{"formula": "Ni75Si8B17 (amorphous, metallic glass)", "source": "lab-measured", "Young's modulus [GPa]": 78.4}